By experiment, one obtains for Cd0.55Mn0.45Te (F-43m, zincblende) a Knoop hardness of 76 kgf/mm². Measurements on W (Im-3m, (111) face, bcc, along [1-10]) yield a Knoop hardness of 337 kgf/mm². By experiment, one obtains for NaCl a Knoop hardness of 15 kgf/mm². Measurements on PbS (rock salt, 300 K) yield a Knoop hardness of 70 kgf/mm². By experiment, one obtains for ZrB2 (P6/mmm, ceramic, HK0.1, >95% dense, 673 K) a Knoop hardness of 1000 kgf/mm². Measurements on B4.3C (HK0.1) yield a Knoop hardness of 2950 kgf/mm². By experiment, one obtains for CdTe (polycrystal, chemical vapour deposited) a Knoop hardness of 45 kgf/mm². Measurements on InAs yield a Knoop hardness of 380 kgf/mm². Measurements on TiB2 (100 g load (K100)) yield a Knoop hardness of 2710 kgf/mm². By experiment, one obtains for ZrN (30 g load) a Knoop hardness of 1983 kgf/mm². By experiment, one obtains for Ti ((10-10) face, α, 100 g load, long axis of indenter perpendicular to c, crystal C) a Knoop hardness of 104.8 kgf/mm². By experiment, one obtains for GdB66 (polycrystal, 100 g load) a Knoop hardness of 2460 kgf/mm². Measurements on TiO2 (1273 K) yield a Knoop hardness of 200 kgf/mm². Measurements on SiC (hexagonal) yield a Knoop hardness of 2400 kgf/mm². By experiment, one obtains for TiB2 (ceramic, parts molded from powder) a Knoop hardness of 3300 kgf/mm². By experiment, one obtains for Ge (1023 K) a Knoop hardness of 80 kgf/mm². Measurements on AlN (P63mc, (0001) face, wurtzite, 300 K) yield a Knoop hardness of 800 kgf/mm². By experiment, one obtains for ZnSe (Irtran 4) a Knoop hardness of 150 kgf/mm². Measurements on Si3N4 (α) yield a Knoop hardness of 1900 kgf/mm². Measurements on W2C (hexagonal, 100 g load) yield a Knoop hardness of 2150 kgf/mm². Measurements on Al2O3 (sapphire, 100 g load) yield a Knoop hardness of 1500 kgf/mm². Measurements on UO2 (1273 K) yield a Knoop hardness of 130 kgf/mm². By experiment, one obtains for Al2O3 (R-3c, corundum, Verneuil, indenter axis parallel to c, after thermal treatment, along c) a Knoop hardness of 2450 kgf/mm². Measurements on WC (hexagonal, 273 to 873 K) yield a Knoop hardness of 1900 kgf/mm². By experiment, one obtains for SiC ((001) face, α, 100 g load) a Knoop hardness of 2520 kgf/mm². Measurements on Al2O3 (R-3c, sapphire, 1000 g load, 293 K) yield a Knoop hardness of 1370 kgf/mm². By experiment, one obtains for Al2O3 (ceramic, sintered, density 3.8 g/cm3) a Knoop hardness of 1600 kgf/mm². By experiment, one obtains for SiC (ceramic, commercial sintered, density 3.10 g/cm3) a Knoop hardness of 2800 kgf/mm². Measurements on Cr2B5 (120 g load) yield a Knoop hardness of 2150 kgf/mm². By experiment, one obtains for LiF (600 g load) a Knoop hardness of 108 kgf/mm². By experiment, one obtains for YB66 (polycrystal, 100 g load) a Knoop hardness of 2620 kgf/mm². By experiment, one obtains for ZrC (Fm-3m, NaCl type (B1)) a Knoop hardness of 2138 kgf/mm².